Measured properties

When CaF2 is measured, the melting point is 1691 K.
Researchers measured VO and found that its melting point is 2062 K.